Laboratory data

- SbBr3 (relative to BaSnO3 source, for Sb, 4.2 K): isomer shift (lab-measured) -14.42 mm/s
- SnO (amorphous, relative to CaSnO3 at room temperature, for Sn, 300 K): isomer shift (lab-measured) 2.87 mm/s
- GdMn2 (relative to 155EuPd, for Gd, 4.2 K): isomer shift (lab-measured) 0.107 mm/s
- CaSnO3 (relative to BaSnO3 at 295 K, for Sn, 295 K): isomer shift (lab-measured) 0.009 mm/s
- SnSO4 (relative to SnO2, for Sn): isomer shift (lab-measured) 3.9 mm/s
- SnF4 (relative to SnO2, for Sn): isomer shift (lab-measured) -0.47 mm/s
- Ag2SnTe3 (against ZnTe source, for Te): isomer shift (lab-measured) 0.4 mm/s
- TiTe3O8 (against Cu(I) source at 80 K, for Te, 80 K): isomer shift (lab-measured) 0.73 mm/s
- KFe3(SO4)2(OH)6 (powder, jarosite, relative to alpha-Fe; K-rich natural mineral, Aso mine, for Fe, 77 K): isomer shift (lab-measured) 0.49 mm/s
- Eu2O3 (153Eu 103 keV line, absorber relative to source of Eu in Gd metal, for Eu): isomer shift (lab-measured) -9.2 mm/s
- NH4SnI3 (relative to SnO2, liquid nitrogen temperature, for Sn): isomer shift (lab-measured) 4.03 mm/s
- Fe2(PO4)O (Pnma, α, Fe(III) site, relative to α-iron, for Fe, 220.5 K): isomer shift (lab-measured) 0.487 mm/s
- CsFeF4 (α, relative to iron metal at room temperature, for Fe, 4.2 K): isomer shift (lab-measured) 0.55 mm/s
- Na2Fe(CN)5NO(H2O)2 (against 57Co/Cu source, for Fe): isomer shift (lab-measured) -0.4844 mm/s
- YSr2Cu2.7Fe0.3O7 (relative to alpha-Fe; doublet II, square-pyramidal Cu(2) site; oxygen content nominal, for Fe, 298 K): isomer shift (lab-measured) 0.01 mm/s
- InSb (against SnO2 (121Sb), at liquid nitrogen temperature, for Sb): isomer shift (lab-measured) -8.56 mm/s
- CoFeF5(H2O)2 (Fe3+ site, relative to metallic iron at RT, for Fe, 80 K): isomer shift (lab-measured) 0.57 mm/s
- FeBr2 (relative to Fe metal, for Fe, 78 K): isomer shift (lab-measured) 1.34 mm/s
- Mg0.676Fe0.521Al1.773Ti0.018O4 (Fd-3m, spinel, vs room-temperature alpha-iron; Fe3+, larger-area doublet, for Fe, 295 K): isomer shift (lab-measured) 0.36 mm/s
- Fe9O3(Si6O17)(OH)5 (P21/c, deerite, vs alpha-Fe; Fe2+ doublet with splitting 2.68; natural sample, minor Mg, Al, for Fe, 375 K): isomer shift (lab-measured) 1.07 mm/s
- FeS2 (Pa-3, pyrite, relative to metallic iron, for Fe, 300 K): isomer shift (lab-measured) 0.31 mm/s
- Au (dilute 57Fe impurity in host metal, relative to metallic iron, for Fe, 298 K): isomer shift (lab-measured) 0.619 mm/s
- Be3Al2Si6O18 (P6/mcc, powder, beryl (emerald), against alpha-Fe; dilute Fe2+ impurity at Be site, natural Bahia emerald, for Fe, 77 K): isomer shift (lab-measured) 1.03 mm/s
- Fe2O3 (R-3c, powder, hematite, relative to metallic Fe; unshocked starting powder mixed with ZnO, for Fe, 298 K): isomer shift (lab-measured) 0.368 mm/s
- SrFeO3 (perovskite, relative to Fe foil, high-spin Fe4+, for Fe, 4.2 K): isomer shift (lab-measured) 0.15 mm/s
- Fe3C (cementite, relative to Fe; single-field fit, for Fe): isomer shift (lab-measured) 0.29 mm/s
- Cr (dilute 57Co/57Fe impurity in host, against iron metal at room temperature, for Fe): isomer shift (lab-measured) -0.152 mm/s
- Fe3O4 (magnetite, against alpha-Fe; stoichiometric, 461 kOe sextet, for Fe, 298 K): isomer shift (lab-measured) 0.72 mm/s
- NpAl2 (relative to NpO2, for Np, 4.2 K): isomer shift (lab-measured) 5.7 mm/s
- EuPb3 (relative to Eu2O3, for Eu, 77 K): isomer shift (lab-measured) -11.9 mm/s
- Na3AuO3 (relative to Au/Pt source at 4.2 K, for Au, 4.2 K): isomer shift (lab-measured) 2.45 mm/s
- KAl3Si3O10(OH)2 (muscovite, relative to metallic iron; Fe2+ impurity, cis octahedral site, for Fe, 298 K): isomer shift (lab-measured) 1.15 mm/s